Experimental results

[measured] Al2O3 (ceramic, 99.5% pure alumina): linear thermal expansion coefficient = 7.5 10⁻⁶/K
[measured] U (α, 298 K): linear thermal expansion coefficient = 13.5 10⁻⁶/K
[measured] ZrN (mean): linear thermal expansion coefficient = 7.2 10⁻⁶/K
[measured] Ta2N (approximate, 294 to 1644 K): linear thermal expansion coefficient = 4.7 10⁻⁶/K
[measured] TiB2 (along a, 1273 to 2573 K): linear thermal expansion coefficient = 8 10⁻⁶/K
[measured] LiF (273 to 373 K): linear thermal expansion coefficient = 37 10⁻⁶/K
[measured] Y2Si2O7 (ceramic, β, 298 to 1373 K): linear thermal expansion coefficient = 3.88 10⁻⁶/K
[measured] CaCO3 (R-3c, calcite, mean, measured up to 524 C, along c): linear thermal expansion coefficient = 25.6 10⁻⁶/K